Laboratory data

Al6Si2O13 (mullite, whisker, 293 to 1273 K) by measurement -> linear thermal expansion coefficient 5.2 10⁻⁶/K
Sc2W3O12 (average linear) by measurement -> linear thermal expansion coefficient -2.2 10⁻⁶/K